compound	heat capacity (lab-measured) [J/(mol K)]
SiO2 (quartz, mean over the range, 273 to 373 K)	48
PuO2 (Fm-3m, fluorite, 298 K)	66.25